Laboratory data

Bi1.7Pb0.3Ca2Sr2Cu3O9.9 (powder, Amaa setting) | measured | unit cell a = 5.399 Å, b = 5.413 Å, c = 37.13 Å
CuFeS2 (I-42d, tetragonal) | measured | unit cell a = 5.292 Å, c = 10.407 Å
NH4NO3 (G0_9, 357 to 398 K) | measured | unit cell a = 5.75 Å
ThO (fcc) | measured | unit cell a = 5.302 Å
PbCO3 (cerusite, aragonite type) | measured | unit cell a = 5.195 Å, b = 8.436 Å, c = 6.152 Å
NH4H2PO4 (I-42d, tetragonal) | measured | unit cell a = 7.53 Å
ScSb (Fm-3m, rock-salt) | measured | unit cell a = 5.86 Å
La0.85Na0.15MnO3 (polycrystal, rhombohedral, 298 K) | measured | unit cell a = 5.499 Å, c = 13.342 Å